Laboratory data

When GaP is measured, the band gap is 2.35 eV.
Researchers measured CdS (P63mc, wurtzite, direct (Γ, A valence band), extrapolated to 0 K, 0 K) and found that its band gap is 2.58 eV.